Reported measurements

- Cu5FeS4 (orthorhombic bornite): unit cell (experimental) a = 21.94 Å, b = 21.94 Å, c = 10.97 Å
- Pb5(PO4)3Cl (pyromorphite): unit cell (experimental) a = 9.97 Å, c = 7.33 Å
- Ca2ZnGe2O7 (P-421m, melilite type, high-temperature polymorph, average structure of incommensurate phase): unit cell (experimental) a = 7.95 Å, c = 5.19 Å
- CaC2 (CaC2 IV, cubic): unit cell (experimental) a = 5.89 Å
- CaB3O4(OH)3(H2O) (colemanite, 298 K): unit cell (experimental) a = 8.74 Å, b = 11.26 Å, c = 6.1 Å
- V3N (P6322, ε-Fe3N type): unit cell (experimental) a = 2.83 Å, c = 4.54 Å
- InNdSe3 (hexagonal): unit cell (experimental) a = 6.84 Å, c = 3.94 Å
- ZrB12 (cubic): unit cell (experimental) a = 7.41 Å